Experimental results

InP (band-edge) | lab-measured | electron mass 0.078 m_e